Experimental results

Co0.2Cu0.2Mg0.2Ni0.2Zn0.2O (Fm-3m, powder, rock-salt, nanocrystalline powder) | measured | Néel temperature 106 K
La1.875Ba0.125CuO4 (approximate, antiferromagnetic-like order) | measured | Néel temperature 35 K
FeO | measured | Néel temperature 188 K
CuInVO5 (P21/c, powder) | measured | Néel temperature 2.7 K
FeOOH (β) | measured | Néel temperature 237 K
MnCO3 (powder, weak ferromagnet (canted antiferromagnet)) | measured | Néel temperature 32 K
Cr (bulk) | measured | Néel temperature 311 K
CaFe2O4 (approximate) | measured | Néel temperature 200 K